Values from experiment

Ca (sublimation enthalpy) by measurement -> cohesive energy 178.2 kJ/mol
Li (sublimation enthalpy to atoms) by measurement -> cohesive energy 159.3 kJ/mol
Au (sublimation enthalpy) by measurement -> cohesive energy 352 kJ/mol
Ru (enthalpy of atomization at 298 K, 298 K) by measurement -> cohesive energy 642.7 kJ/mol